Experimental results

composition, source, unit cell
RhSe (NiAs type), experimental, a = 3.64 Å